According to lab measurements, Pb (at 1060 nm, 298 K) has an extinction coefficient of 5.4. According to lab measurements, Nb (at 1500 nm, crystalline bulk) has an extinction coefficient of 7.1. According to lab measurements, Pt (at 10000 nm) has an extinction coefficient of 37. According to lab measurements, Fe3AlC0.8 (at 555 nm) has an extinction coefficient of 2.4.